According to lab measurements, YbCrO3 (perovskite) has a Néel temperature of 118 K.
In the laboratory, (NH4)2Mn(SO4)2(H2O)6 (canted antiferromagnet, broad transition) shows a Néel temperature of 0.173 K.